Measured properties

composition & method & bulk modulus [GPa] \\
\hline
InSb (F-43m, zincblende) & experiment & 47 \\
Al2O3 (R-3c, corundum, ruby) & experiment & 257 \\
NaCl (Fm-3m, rock salt, adiabatic, 298 K) & experiment & 25 \\
Al2SiO5 (Pnma, sillimanite) & experiment & 171 \\
AlSb (F-43m, zincblende) & experiment & 55 \\
BP (F-43m, zincblende) & experiment & 173 \\
Al2O3 (α, 973 K) & experiment & 234 \\
NaCl (isothermal) & experiment & 24 \\